Laboratory data

Measurements on RbCl (Fm-3m, NaCl structure, from room-temperature elastic constants, elastic, 298 K) yield a Debye temperature of 169 K. By experiment, one obtains for BaO (Fm-3m, NaCl type, elastic) a Debye temperature of 291 K. By experiment, one obtains for Sn (white) a Debye temperature of 196 K. By experiment, one obtains for CoF2 (P42/mnm, rutile, from Hill average sound velocities at room temperature, elastic, 298 K) a Debye temperature of 422 K. Measurements on Zn (P63/mmc, A3) yield a Debye temperature of 310 K. Measurements on NH3 (solid, from low-temperature heat capacity, calorimetric) yield a Debye temperature of 210 K. Measurements on KC8 (effective value for K atom vibrations only, stage 1 graphite intercalation compound, for K, along c) yield a Debye temperature of 378 K. Measurements on Bi (rhombohedral, calorimetric, 0 K) yield a Debye temperature of 119 K. Measurements on Cu (best fit to heat capacity curve, calorimetric) yield a Debye temperature of 315 K. Measurements on Ar (solid, from data near half the Debye temperature, calorimetric) yield a Debye temperature of 90 K. By experiment, one obtains for PdH0.63 (NaCl type, from thermal motion of Pd atoms) a Debye temperature of 300 K. Measurements on TiC (elastic) yield a Debye temperature of 940 K. By experiment, one obtains for YbB6 (diffraction) a Debye temperature of 450 K. Measurements on Y5Si3 (calorimetric) yield a Debye temperature of 348 K. Measurements on Ta (calorimetric) yield a Debye temperature of 230 K. Measurements on W (chosen to fit specific heat at 100-300 K, calorimetric, 100 to 300 K) yield a Debye temperature of 315 K.